Values from experiment

[lab-measured] Cr23C6 (oxygen-saturated carbide, 298.15 K): formation enthalpy = -341 kJ/mol
[lab-measured] CeCl3(NH3)20: formation enthalpy = -2722 kJ/mol
[lab-measured] CoCO3: formation enthalpy = -723 kJ/mol
[lab-measured] CaMoO4 (tetragonal, 298 K): formation enthalpy = -1546 kJ/mol
[lab-measured] PbI2: formation enthalpy = -167 kJ/mol
[lab-measured] FeI2 (P-3m1, C6, 298 K): formation enthalpy = -104.6 kJ/mol
[lab-measured] NH4NO2 (solid, 298.15 K): formation enthalpy = -256.01 kJ/mol
[lab-measured] AgBr (298 K): formation enthalpy = -99.2 kJ/mol
[lab-measured] HgF2 (298 K): formation enthalpy = -422.58 kJ/mol
[lab-measured] CaC2 (α, 298 K): formation enthalpy = -62.76 kJ/mol
[lab-measured] CsF (Fm-3m, B1, 298.15 K): formation enthalpy = -554.7 kJ/mol
[lab-measured] MgAg (Pm-3m, B2): formation enthalpy = -37.6 kJ/mol